Researchers measured CeP (Fm-3m, B1, to B1 with delocalized f electrons (isostructural)) and found that its transition pressure is 55 kbar. Researchers measured Bi (pressure calibration point, 298 K) and found that its transition pressure is 25.4 kbar. Researchers measured H2O (ice Ih, to ice III, 251 K) and found that its transition pressure is 2.08 kbar. When Sm4Bi3 (I-43d, polycrystal, anti-Th3P4 type, isostructural first-order valence transition, approximate, 298 K) is measured, the transition pressure is 30 kbar. When CdTe (to rocksalt structure, approximate) is measured, the transition pressure is 30 kbar. When NiSO4 (IV, to NiSO4 V, read from phase diagram, 1023 K) is measured, the transition pressure is 62 kbar. Researchers measured Te (trigonal, to metallic phase, approximate) and found that its transition pressure is 40 kbar. When Cs (Fm-3m, Cs II (fcc), to fcc Cs III) is measured, the transition pressure is 42.2 kbar.